The conduction band of Y6Si2.5S14 lies 2.4 eV above its valence band.

Take the band gap of Y₄S₃(Si₂O₇) to be around 3.6 eV.